{"formula": "Si (maximum, nominally undoped Si, for Li, 1473 K)", "source": "measured", "solid solubility [per cm³]": 7e+19}
{"formula": "InAs (Zn and Se together, Zn/Se = 1:1, for Zn+Se, 1073 K)", "source": "measured", "solid solubility [per cm³]": 7.6e+20}
{"formula": "AlN (maximum, for O, 2273 K)", "source": "measured", "solid solubility [per cm³]": 2e+21}
{"formula": "PbSe (maximum, excess Se over stoichiometry, approximate temperature, for Se, 873 K)", "source": "measured", "solid solubility [per cm³]": 1.4e+19}